{"formula": "AuCd3 (incongruent (peritectic))", "source": "measured", "melting point [°C]": 493}
{"formula": "Mn2SiO4", "source": "measured", "melting point [°C]": 1327}
{"formula": "O2 (solid, triple point)", "source": "measured", "melting point [°C]": -218.81}
{"formula": "Na2MoO4", "source": "measured", "melting point [°C]": 688}
{"formula": "MnTe6O13 (approximate, incongruent, TeO2 separates from 680 C)", "source": "measured", "melting point [°C]": 700}
{"formula": "Bi2B8O15", "source": "measured", "melting point [°C]": 715}
{"formula": "Cu2O", "source": "measured", "melting point [°C]": 1244}
{"formula": "CdGaInS4", "source": "measured", "melting point [°C]": 950}
{"formula": "MoCl5", "source": "measured", "melting point [°C]": 194}
{"formula": "H2O (ice, approximate)", "source": "measured", "melting point [°C]": 0}
{"formula": "AlNa(SO4)2(H2O)12 (dissolves in own crystal water)", "source": "measured", "melting point [°C]": 61}
{"formula": "RuO4 (monoclinic)", "source": "measured", "melting point [°C]": 25.5}
{"formula": "SiO2 (α-tridymite)", "source": "measured", "melting point [°C]": 1670}
{"formula": "NaHg (incongruent (peritectic))", "source": "measured", "melting point [°C]": 210}
{"formula": "YAlO3 (orthorhombic distorted perovskite)", "source": "measured", "melting point [°C]": 1875}
{"formula": "Se", "source": "measured", "melting point [°C]": 217}
{"formula": "W2B (congruent)", "source": "measured", "melting point [°C]": 2670}
{"formula": "Pb3Sb4S9 (incongruent)", "source": "measured", "melting point [°C]": 603}
{"formula": "ZnSiAs2", "source": "measured", "melting point [°C]": 1038}
{"formula": "FClO2 (solid)", "source": "measured", "melting point [°C]": -123}
{"formula": "Ca3Ce4F18", "source": "measured", "melting point [°C]": 1325}
{"formula": "YbCl3(H2O)6", "source": "measured", "melting point [°C]": 155}
{"formula": "Mn(ICl4)2(H2O)8", "source": "measured", "melting point [°C]": 71.4}
{"formula": "CaAl2O4 (monoclinic)", "source": "measured", "melting point [°C]": 1605}